Co2SiO4 (olivine, 298 K) | experimental | elastic constant C13 105 GPa
AlN | experimental | elastic constant C13 98.9 GPa